Experimental results

Experiments find that Kr (cF4, for Kr-Kr, 4.2 K) has a bond length of 3.992 Å. Experiment gives Al2SiO5 (kyanite, mean over other of two SiO4 tetrahedra, for Si-O) a bond length of 1.633 Å. Experiment gives CrI2 (distorted CdI2 type, four shorter bonds of 4+2 coordination, for Cr-I) a bond length of 2.74 Å. Experiments find that S (for S-S) has a bond length of 2.06 Å. Experiment gives VO2 (P42/mnm, tetragonal rutile, metal-metal distance along octahedral chain, high-temperature form, for V-V) a bond length of 2.85 Å. Experiments find that K2Re2Cl8(H2O)2 (for Re-Re) has a bond length of 2.241 Å. Experiment gives FeSO4(H2O)4 (mean of six in MeO6 octahedron, for Fe-O) a bond length of 2.122 Å. Experiment gives CsNb3SBr7 (P21/c, within Nb3 cluster, for Nb-Nb) a bond length of 2.9 Å. Experiment gives PbFCl (P4/nmm, PbFCl type, four nearest Cl, for Pb-Cl) a bond length of 3.07 Å. Experiment gives KCr3O8 (Cr(III), octahedral, for Cr-O) a bond length of 1.97 Å. Experiments find that As4S3 (Pnma, α-dimorphite, shortest As-As, within molecule, for As-As) has a bond length of 2.445 Å. Experiments find that MgCr2O4 (Fd-3m, spinel, octahedral site, for Cr-O) has a bond length of 1.994 Å. Experiment gives SrF2 (for Sr-F) a bond length of 2.51 Å. Experiment gives CsTeF5 (Pnma, apical F, for Te-F) a bond length of 1.81 Å. Experiments find that NdSe (Fm-3m, NaCl type (B1), for Nd-Se) has a bond length of 2.954 Å. Experiments find that Na2B18Se16 (P-3, average, seleno bridge, for B-Se, 298 K) has a bond length of 1.955 Å. Experiment gives Na2TiSi4O11 (narsarsukite, 4 of 6 bonds, for Ti-O) a bond length of 1.97 Å. Experiment gives Cu2Al4O7 (F-43m, octahedral Cu(1) site, for Cu-O) a bond length of 1.97 Å. Experiments find that Mg28Ge10O48 (Pbam, Mg(4)-O(6), for Mg-O) has a bond length of 2.008 Å. Experiment gives ScBO3 (R-3c, calcite type, average, for Sc-O) a bond length of 2.13 Å. Experiments find that Fe0.35ZrS2 (longer of two listed Fe-S distances, for Fe-S) has a bond length of 2.3 Å. Experiments find that Pb0.56La0.30TiO3 (Pm-3m, cubic perovskite, A site shared by Pb, La and vacancies, for Pb-O) has a bond length of 2.77 Å. Experiment gives Li2MnF5 (equatorial F, shortest bond, for Mn-F) a bond length of 1.841 Å. Experiment gives KH (for K-H) a bond length of 2.85 Å. Experiment gives TiO2 (I41/amd, anatase, longer Ti-O bond, for Ti-O) a bond length of 1.98 Å. Experiment gives CuSbS2 (wolfsbergite, for Cu-S) a bond length of 2.26 Å. Experiments find that YBa2Cu3O6.96 (Pmmm, powder, orthorhombic, Cu2-O2 in-plane bond, for Cu-O, 296 K) has a bond length of 1.931 Å. Experiment gives SiO2 (P42/mnm, stishovite, mean of SiO6 octahedron, for Si-O) a bond length of 1.78 Å. Experiment gives FeNbO4 (P2/c, polycrystal, monoclinic, for Nb-O, 298 K) a bond length of 1.86 Å. Experiments find that Fe0.4Mo6S8Sn (R-3, Chevrel phase, longer of two distances, for Mo-Mo) has a bond length of 2.7 Å. Experiments find that Fe80B20 (amorphous, mean first-neighbour distance, for B-Fe) has a bond length of 2.14 Å. Experiments find that LiOH(H2O) (C2/m, for Li-O) has a bond length of 1.96 Å.